Laboratory data

When La0.7Sr0.3MnO3 (ceramic, perovskite, 300 K) is measured, the resistivity is 5000 μΩ cm.
Researchers measured Pt0.916W0.084 (solid-solution alloy, composition converted from wt%) and found that its resistivity is 58 μΩ cm.